Laboratory data

Experiment gives Rh (from heat capacity below 14 K, calorimetric) a Debye temperature of 450 K. Experiment gives Hg (solid, high-temperature value, from half the Debye temperature up to it, calorimetric) a Debye temperature of 95 K. Experiment gives Al a Debye temperature of 423 K. Experiments find that Ba (low-temperature limit, calorimetric, 0 K) has a Debye temperature of 110 K. Experiments find that La (calorimetric, 298 K) has a Debye temperature of 135 K. Experiments find that InAs (F-43m, zincblende, elastic, 0 K) has a Debye temperature of 251 K. Experiments find that Y (Debye fit near T/theta = 0.3, calorimetric) has a Debye temperature of 230 K. Experiments find that Cu (from Debye-Waller factor, anharmonic terms fitted separately, diffraction) has a Debye temperature of 320 K. Experiments find that Nb (from VRH-averaged elastic constants, elastic) has a Debye temperature of 268 K. Experiment gives Mn (at T about half the Debye temperature, calorimetric) a Debye temperature of 420 K. Experiment gives C (Fd-3m, diamond, from specific heat at very low temperatures, calorimetric) a Debye temperature of 2230 K. Experiment gives Ca a Debye temperature of 230 K. Experiment gives Gd (Debye fit near T = 0.3 theta, calorimetric) a Debye temperature of 160 K. Experiments find that Fe (Debye function fit to specific heat, calorimetric) has a Debye temperature of 453 K. Experiments find that Sr (elastic) has a Debye temperature of 133 K. Experiments find that V3Si (Pm-3n, A15, calorimetric) has a Debye temperature of 330 K. Experiments find that HfV2 (calorimetric) has a Debye temperature of 190 K. Experiments find that Al (from data between one third of the Debye temperature and the Debye temperature, resistivity) has a Debye temperature of 395 K. Experiments find that V (from low-temperature heat capacity, calorimetric) has a Debye temperature of 380 K. Experiment gives V0.97Fe0.03O2 (from heat capacity at 50-100 K, calorimetric) a Debye temperature of 750 K. Experiment gives La1.8Sr0.2CuO4 (nominal O4, calorimetric) a Debye temperature of 356 K. Experiment gives Tl (room temperature fit, calorimetric, 298 K) a Debye temperature of 96 K. Experiment gives Sn (gray, low-temperature limit, calorimetric) a Debye temperature of 210 K. Experiments find that PbI2 (P-3m1, CdI2 type, Hill average from single-crystal constants, elastic, 298 K) has a Debye temperature of 99.4 K. Experiments find that LaSi2 (I41/amd, polycrystal, ThSi2 type, calorimetric) has a Debye temperature of 252 K. Experiments find that AuSb2 (from 197Au recoil-free fraction) has a Debye temperature of 152 K. Experiment gives Ag (limit at 0 K, elastic) a Debye temperature of 226.4 K. Experiment gives HfMoNbTiZr (as-cast, arc-melted, calorimetric) a Debye temperature of 263 K. Experiment gives Al62Cu25.5Fe12.5 (powder, icosahedral quasicrystal, from Fe recoil-free fraction, fit below about 600 K) a Debye temperature of 550 K. Experiments find that GaP (F-43m, zincblende) has a Debye temperature of 456 K. Experiments find that NiO (trigonal, elastic, 296 K) has a Debye temperature of 579.2 K. Experiments find that Mg2SiO4 (Fd-3m, spinel, from heat capacity at 350-700 K, calorimetric) has a Debye temperature of 1019 K.